Laboratory data

composition, source, unit cell
"Pb0.98Cd0.02Te (from fit to measured a(T), 10 K)", measured, a = 6.42 Å
"Y(OH)2Cl (Y(OH)2Cl type, orthorhombic)", measured, "a = 6.24 Å, b = 12.04 Å, c = 3.6 Å"